Measured properties

When CaAl2Si3O10(H2O)3 (scolecite) is measured, the density is 2.285 g/cm³. When CaO (600 K) is measured, the density is 3.314 g/cm³. When ZrCo6Ge6 (P6/mmm) is measured, the density is 8.45 g/cm³. Researchers measured BaMnSnS4 (orthorhombic, X-ray density) and found that its density is 3.828 g/cm³. When Tm is measured, the density is 9.4 g/cm³. Researchers measured BN (F-43m, zincblende) and found that its density is 3.43 g/cm³. When Ag (0 K) is measured, the density is 10.63 g/cm³. Researchers measured Pu (γ, face-centred, X-ray density for Pu atomic weight 244, 483 K) and found that its density is 17.506 g/cm³. Researchers measured Ga (at STP) and found that its density is 5.907 g/cm³. Researchers measured Cu2SrSiS4 (trigonal, from X-ray cell) and found that its density is 3.825 g/cm³. Researchers measured Li3PuO4 (tetragonal) and found that its density is 6.45 g/cm³. Researchers measured Gd2SiO5 (Ce-doped, 298 K) and found that its density is 6.71 g/cm³.